Values from experiment

In the laboratory, SiO2 (amorphous, fused silica, intrinsic dielectric strength, 298 K) shows a breakdown field of 5000 kV/cm. According to lab measurements, Sr0.63Bi0.28Ti0.9Mg0.05Hf0.05O3 (ceramic) has a breakdown field of 360 kV/cm. According to lab measurements, Si (semi-insulating) has a breakdown field of 300 kV/cm. According to lab measurements, TiO2 (film) has a breakdown field of 1800 kV/cm. According to lab measurements, BN (polycrystal, hexagonal, pyrolytic, in vacuum below 1e-6 Torr, 298 K) has a breakdown field of 4100 kV/cm. According to lab measurements, Na0.88Bi0.12Nb0.76Ti0.24O3 (ceramic) has a breakdown field of 680 kV/cm. In the laboratory, Bi0.485Na0.485Ba0.03TiO3 (film, at 1 kHz, sol-gel film about 1200 nm thick, 298 K) shows a breakdown field of 1230 kV/cm. According to lab measurements, Ta2O5 (film, anodized or sputtered film) has a breakdown field of 6000 kV/cm.